Q: What standard entropy has been measured for MnF2 (P42/mnm, rutile, 298 K)?
A: 93 J/(mol K).

Task: give the experimental result for CaSiO3 (P1, β, wollastonite-1A, 298.15 K).
Answer: standard entropy 82 J/(mol K)

Task: give the experimental result for Co(OH)2 (precipitated).
Answer: standard entropy 79 J/(mol K)

Task: give the experimental result for MnCl2(H2O)4 (monoclinic, 298 K).
Answer: standard entropy 317 J/(mol K)

Task: give the experimental result for Fe (native iron, 298 K).
Answer: standard entropy 27 J/(mol K)

Task: give the experimental result for UAl3 (cubic, 298 K).
Answer: standard entropy 136 J/(mol K)

Q: What standard entropy has been measured for SiO2 (α-tridymite, 298 K)?
A: 45 J/(mol K).

Task: give the experimental result for FeCO3 (R-3c, siderite, 298 K).
Answer: standard entropy 93 J/(mol K)

Q: What standard entropy has been measured for NaBO2(H2O)4 (298 K)?
A: 230 J/(mol K).

Q: What standard entropy has been measured for Fe7S8 (sulfur-rich pyrrhotite, 298 K)?
A: 486 J/(mol K).

Q: What standard entropy has been measured for Re (P63/mmc, hexagonal close-packed, 298 K)?
A: 37 J/(mol K).

Task: give the experimental result for Cr23C6 (S(298.15 K) - S(0 K), zero-point entropy not included, 298.15 K).
Answer: standard entropy 610 J/(mol K)

Task: give the experimental result for Cs2U4O12 (298.15 K).
Answer: standard entropy 526 J/(mol K)

Task: give the experimental result for NbC0.97 (disordered carbon vacancies, 298.18 K).
Answer: standard entropy 35 J/(mol K)

Q: What standard entropy has been measured for FeS2 (Pa-3, pyrite, 298 K)?
A: 53 J/(mol K).

Q: What standard entropy has been measured for Cu2O (cubic, 298 K)?
A: 93 J/(mol K).